Laboratory data

Hg0.9W0.1Ba2CuO4.2 | measured | superconducting temperature 83 K
W3P (body-centered tetragonal) | measured | superconducting temperature 2.26 K
Nb3Sn (Pm-3n, A15, irradiated by 12.4 MeV protons, fluence 5x10^17 cm^-2) | measured | superconducting temperature 15.3 K
Am (hexagonal) | measured | superconducting temperature 0.8 K
AlGe2 | measured | superconducting temperature 1.75 K
La1.9Sr0.1CuO4 (K2NiF4 type) | measured | superconducting temperature 31 K
Nb3Ge (Pm-3n, film, A15, highest-Tc film, residual resistivity about 45 uohm cm) | measured | superconducting temperature 20.5 K
Rb3C60 (fcc, early report on Rb-doped C60) | measured | superconducting temperature 29 K